Values from experiment

Ag (at 4370 nm, polished) | experimental | reflectance 98.5 %